{"formula": "CaNaP3O9(H2O)3", "source": "lab-measured", "unit cell": "a = 14.923 Å, c = 10.148 Å"}
{"formula": "Rb1.26Cs0.74MnF4 (tetragonal, Rb2MnF4 type, solid solution limit, quenched from 650 C)", "source": "lab-measured", "unit cell": "a = 4.28 Å, c = 14.24 Å"}
{"formula": "KCoF3 (perovskite-type)", "source": "lab-measured", "unit cell": "a = 4.071 Å"}
{"formula": "TbIr1.1Sn3.6 (cubic, approximate composition)", "source": "lab-measured", "unit cell": "a = 13.781 Å"}